Reported measurements

Fe0.9Si0.1 (polycrystal, α, ferromagnetic range, for Fe, 875 to 957 K) was studied experimentally, and its activation energy of diffusion equals 219.1 kJ/mol. As measured, SiO2 (amorphous, vitreous, molecular diffusion, for D = D0 T exp(-Q/RT), for O2) is found to have an activation energy of diffusion of 105 kJ/mol. As measured, W (Im-3m, bcc, for W) is found to have an activation energy of diffusion of 600 kJ/mol. As measured, Cu0.41Zn0.59 (γ, chemical interdiffusion coefficient, for Zn, 648 to 923 K) is found to have an activation energy of diffusion of 98 kJ/mol. Th (polycrystal, α, for Co, 1238 to 1558 K) was studied experimentally, and its activation energy of diffusion equals 55.3 kJ/mol. Fe2O3 (R-3c, hematite, 4He, natural, radius 60 um, for He) was studied experimentally, and its activation energy of diffusion equals 131 kJ/mol. Fe (δ, bcc, for Fe, 1701 to 1765 K) was studied experimentally, and its activation energy of diffusion equals 240.7 kJ/mol. Al (for Cu) was studied experimentally, and its activation energy of diffusion equals 133.9 kJ/mol. As measured, ZnO (for Zn, 1173 to 1473 K) is found to have an activation energy of diffusion of 305.64 kJ/mol. Zr (β, for Mn, 1225 to 1420 K) was studied experimentally, and its activation energy of diffusion equals 138 kJ/mol. As measured, Ir (for Ir, 2092 to 2664 K) is found to have an activation energy of diffusion of 438.8 kJ/mol. Pr (for Zn, 1100 to 1200 K) was studied experimentally, and its activation energy of diffusion equals 113 kJ/mol. Fe (γ, Fe + 0.1% Al, for O) was studied experimentally, and its activation energy of diffusion equals 169.1 kJ/mol. Mo (polycrystal, for Ta, 1193 to 1423 K) was studied experimentally, and its activation energy of diffusion equals 347.5 kJ/mol. Cu0.84Zn0.16 (α, chemical interdiffusion coefficient, for Zn) was studied experimentally, and its activation energy of diffusion equals 159.1 kJ/mol. Mo0.15Pd0.85 (chemical interdiffusion, for Mo, 1273 to 1873 K) was studied experimentally, and its activation energy of diffusion equals 253.3 kJ/mol. As measured, Ta (for H, 133 to 250 K) is found to have an activation energy of diffusion of 4.05 kJ/mol. As measured, Al (for Cd, 714 to 907 K) is found to have an activation energy of diffusion of 124.3 kJ/mol. Fe0.928Cr0.072 (polycrystal, for Cr, 1223 to 1473 K) was studied experimentally, and its activation energy of diffusion equals 261.6 kJ/mol. ZrSiO4 (I41/amd, zircon, 4He, various natural zircons, for He) was studied experimentally, and its activation energy of diffusion equals 168 kJ/mol. Fe (α, for H, 342 to 619 K) was studied experimentally, and its activation energy of diffusion equals 6.68 kJ/mol. As measured, Fe80Co20 (polycrystal, for Co, 1233 to 1493 K) is found to have an activation energy of diffusion of 261.7 kJ/mol. CaCO3 (R-3c, calcite, diffusion of water, for H2O) was studied experimentally, and its activation energy of diffusion equals 173 kJ/mol. As measured, Ge (Fd-3m, diamond cubic, for Ge) is found to have an activation energy of diffusion of 318 kJ/mol.